Values from experiment

## MgO (polycrystal, cubic, polycrystal average from single-crystal data, 293 K)
Measured results
bulk modulus: 154 GPa

## H2 (P63/mmc, hcp, pure para-H2, 4.2 K)
Measured results
bulk modulus: 0.18 GPa

## CaCO3
Measured results
bulk modulus: 80 GPa

## W (Im-3m, bcc, fit to room-temperature isotherm, 300 K)
Measured results
bulk modulus: 318 GPa